Measured properties

- MgCr2O4 (Fd-3m, spinel): melting point (experimental) 2250 °C
- AlNH4(SO4)2(H2O)12: melting point (experimental) 94.5 °C
- V: melting point (experimental) 1920 °C
- Tl3AsS3 (incongruent, decomposes on fusion): melting point (experimental) 295 °C
- H2O (ice, at 1.01325 bar): melting point (experimental) 0.0026 °C
- Al23O27N5 (cubic γ-AlON): melting point (experimental) 2165 °C
- KHF2 (cubic): melting point (experimental) 238.7 °C
- H2S2: melting point (experimental) -87.6 °C